Measured properties

- LiNbO3 (clamped, congruent, undoped, along c, 298 K): static permittivity (measured) 30
- SrTiO3 (paraelectric single crystal): static permittivity (measured) 310
- CoO (at 450 MHz): static permittivity (measured) 13
- S (Fddd, orthorhombic, principal axis I, least principal value): static permittivity (measured) 3.8
- La2O3 (film, reactively sputtered, 100-200 nm thick): static permittivity (measured) 30
- La4Mg3W3O18 (ceramic, at microwave frequency): static permittivity (measured) 24
- Mg1.9La0.1Al4Si5O18.05 (ceramic, cordierite type, at 14.3 GHz): static permittivity (measured) 6.7
- Ta2O5 (low frequency, 298 K): static permittivity (measured) 28
- Si (at 10 GHz, semi-insulating, approximate): static permittivity (measured) 12
- Y2BaCu0.6Ni0.4O5 (ceramic, microwave frequency): static permittivity (measured) 9.7
- Ca0.3Ba0.7Nb2O6 (ceramic): static permittivity (measured) 355
- MnWO4 (along b): static permittivity (measured) 14